Experimental results

| compound | activation energy of diffusion [eV], lab-measured |
|---|---|
| Ge (approximate, vacancy-mediated self-diffusion at elevated temperatures, for Ge) | 3 |
| Si (read from graphs of D against T, for As) | 3.96 |
| Fe (Fm-3m, fcc, for Ni) | 2.9054 |
| Si (intrinsic, steady-state, for B) | 3.5 |
| Ge (self-diffusion, for Ge) | 2.9705 |
| NaAlSi3O8 (albite, from two temperatures only, for Na, 1123 to 1213 K) | 1.6522 |
| NaCl (for Na, 823 to 993 K) | 1.8 |
| CdO (for O, 903 to 1128 K) | 4 |
| Ni (for D, 683 to 923 K) | 0.399 |
| Cu (for Au, 633 to 1350 K) | 2.05 |
| Ni (dilute Co, for Co) | 2.9618 |
| PbI2 (for Pb, 533 to 593 K) | 1.37 |
| Si (intrinsic doping, inert N2 ambient, for P, 1373 to 1573 K) | 3.69 |
| Al2O3 (sapphire, for O) | 6.6 |
| Cu2O (polycrystal, oxygen pressure 1.3e-3 atm, for Cu, 1073 to 1323 K) | 1.57 |
| SiO2 (amorphous, film, outdiffusion from phosphosilicate glass, Ar, above solid solubility, for P, 1373 to 1523 K) | 4.44 |
| Cu (for O, 1073 to 1273 K) | 0.71247 |
| CdTe (for Cd, 783 to 1193 K) | 2.4 |
| Fe (Im-3m, α, permeation enthalpy minus heat of solution, for H, 403 to 1173 K) | 0.08239 |
| AgCl (for Cl, 573 to 673 K) | 1.58 |
| CaMgSi2O6 (diopside, QFM oxygen buffer, for Yb, in the basal plane) | 4.2597 |
| SiC (for Al, 2073 to 2673 K) | 6.1 |
| PbS (for Ni) | 0.95401 |
| InAs (F-43m, zincblende, for Ag) | 0.26 |